Values from experiment

compound, source, defect level above the valence band [meV]
"Cu2ZnSnS4 (acceptor, thermal activation energy, slightly Cu-poor Zn-rich, p-type, for Cu on Zn antisite)", experimental, 130
"GaN (acceptor, Ca-implanted, annealed at 1100 °C, for Ca)", experimental, 169
"Si (acceptor, for Tl)", experimental, 250
"SiC (6H, acceptor, approximate value, for Al)", experimental, 200
"GaAs (film, acceptor, p about 1e16 cm-3, Mn-contaminated layer, for Mn)", experimental, 97
"Al0.3Ga0.7As (acceptor, for Ge)", experimental, 80
"Ge (acceptor, ionization energy, for Ga)", experimental, 11.32
"GaP (acceptor, P site, for C)", experimental, 54
"Si (acceptor, approximate value, for B)", experimental, 45
"GaN (film, acceptor, Ga site, acceptor concentration 2e19 cm-3, for Mg)", experimental, 175
"Si (acceptor, ground-state ionization energy, for Tl)", experimental, 247.67
"Si (A+ state, second hole bound to neutral acceptor, approximate, for Ga)", experimental, 2